Reported measurements

Researchers measured CsTaGeS5 (triclinic, calculated from X-ray cell) and found that its density is 4.363 g/cm³.